Q: What unit cell has been measured for Na?
A: a = 4.22 Å.

Task: give the experimental result for ZrC (Fm-3m, B1).
Answer: unit cell a = 4.68 Å

Q: What unit cell has been measured for PbMo6Se8 (R-3, rhombohedral, hexagonal axes)?
A: a = 9.56 Å, c = 11.94 Å.

Task: give the experimental result for Cu (Fm-3m, fcc, 293 K).
Answer: unit cell a = 3.608 Å

Q: What unit cell has been measured for Zr2Al (NiAs type)?
A: a = 4.89 Å.

Task: give the experimental result for Pb2Te3O8 (orthorhombic, axis setting with a = 1883, c = 1937 pm).
Answer: unit cell b = 7.14 Å

Task: give the experimental result for Mn50Ni40In10 (Pm-3m, polycrystal, B2 austenite).
Answer: unit cell a = 2.998 Å

Q: What unit cell has been measured for Mn2As (P4/nmm, C38 type)?
A: a = 3.77 Å, c = 6.28 Å.

Task: give the experimental result for Ti2AlNb (O, orthorhombic, approximate stoichiometry).
Answer: unit cell a = 6.2 Å

Q: What unit cell has been measured for Re (hP2, 298 K)?
A: a = 2.761 Å, c = 4.458 Å.

Task: give the experimental result for Ga3Ge6Ni13 (P3121).
Answer: unit cell a = 7.849 Å, c = 15.036 Å

Q: What unit cell has been measured for LiEuH3 (Pm-3m, inverse perovskite)?
A: a = 3.796 Å.

Task: give the experimental result for Pu2O3 (hexagonal).
Answer: unit cell a = 3.84 Å, c = 5.957 Å

Q: What unit cell has been measured for PdH0.6 (β)?
A: a = 4.026 Å.

Task: give the experimental result for Ti6Ni16Si7 (Fm-3m, Mg6Cu16Si7 type).
Answer: unit cell a = 11.187 Å

Task: give the experimental result for Ca2Al2(OH)10(H2O)3 (C2AH8, AFm phase, hexagonal cell).
Answer: unit cell a = 5.784 Å

Q: What unit cell has been measured for RhAs2 (CoSb2 type)?
A: c = 6.149 Å.

Q: What unit cell has been measured for YbCl2 (SrI2 type)?
A: a = 13.18 Å.

Q: What unit cell has been measured for Rb2ThO3 (hexagonal)?
A: a = 3.75 Å, c = 19.7 Å.

Q: What unit cell has been measured for GdCo5?
A: a = 4.98 Å, c = 3.98 Å.

Task: give the experimental result for PbO2 (tP6).
Answer: unit cell a = 4.96 Å

Task: give the experimental result for MgO.
Answer: unit cell a = 4.2 Å

Task: give the experimental result for BaZrO3 (perovskite, cubic perovskite cell).
Answer: unit cell a = 4.19 Å

Task: give the experimental result for BaNiO3 (powder, hexagonal).
Answer: unit cell c = 4.832 Å

Task: give the experimental result for Mg17La2 (P63/mmc, Th2Ni17 type).
Answer: unit cell a = 10.359 Å, c = 10.24 Å

Q: What unit cell has been measured for FeCr2O4 (Fd-3m, powder, spinel)?
A: a = 8.364 Å.

Q: What unit cell has been measured for Na6(SO4)2FCl (Fm-3m, sulphohalite)?
A: a = 10.065 Å.

Q: What unit cell has been measured for Cu2ZnGeS4 (reported as stannite, Cu/Zn disorder likely)?
A: a = 5.342 Å.

Q: What unit cell has been measured for ThAu2 (P6/mmm, AlB2 type)?
A: a = 4.74 Å, c = 3.402 Å.

Task: give the experimental result for W2C (P-3m1, anti-CdI2 type).
Answer: unit cell a = 3 Å, c = 4.73 Å

Q: What unit cell has been measured for YNi2Al3 (HoNi2.6Ga2.4 type)?
A: a = 9.02 Å, c = 4.07 Å.

Q: What unit cell has been measured for TmCo3B2 (P6/mmm, 298 K)?
A: c = 3.019 Å.